By experiment, one obtains for Sn (body-centred tetragonal, 300 K) a thermal conductivity of 73 W/(m K).